formula	linear thermal expansion coefficient (experimental) [10⁻⁶/K]
Sb (298 K)	11.3
Sb (in the basal plane, 293 to 473 K)	8.4
Se (hexagonal)	36.9
TiC0.921 (298 to 773 K)	6.99
YSi2	7.8
NaAlSi3O8 (albite, along a, 298 K)	13.7
Al2O3 (R-3c, corundum, along 60 deg to c, 293 to 323 K)	5.8
SiC (P63mc, 6H, along c, 700 K)	4.7
YBa2Cu3O7 (optimal oxygen content, O7-δ, along a, 293 K)	10
LaF3 (along c)	11
SiO2 (in the basal plane)	14.2
CaCO3 (R-3c, calcite, mean, measured up to 900 C, along c)	32.3
Ni3Al (800 K)	15.2
PrBa2Cu3O7 (orthorhombic)	8.5
KH2PO4 (I-42d, in the basal plane)	22
Si3N4 (ceramic)	3.8
Al2O3 (ceramic, substrate ceramic)	5.5
Mg1.40Fe0.60SiO4 (olivine, natural sample, along a, 293 to 973 K)	9.5
TiNi (martensite (monoclinic), shape-memory alloy)	6.6
Al (approximate, 373 to 673 K)	25
SiC (P63mc, 6H, 300 K)	3.3
Na8Si46 (Pm-3n, type-I clathrate, 140 to 300 K)	11.96
TaC (293 to 3173 K)	8.81
SiC (ceramic, typical substrate value)	3.8